compound, source, vacancy migration energy [eV]
Ni (fcc), experimental, 1.2
"PbFCl (for Cl, along c)", experimental, 0.28
"ZnS (V_Zn-, tentatively identified as migration, for Zn)", experimental, 1.04
Fe (α), experimental, 0.55
"KCl (cation vacancy, for K)", experimental, 0.77
"UO2 (Fm-3m, fluorite, hypostoichiometric UO2-x, from oxygen diffusion, for O)", experimental, 0.51
"Al (fcc, monovacancy, from analysis of self-diffusion data)", experimental, 0.72
NaCl (for Cl), experimental, 0.9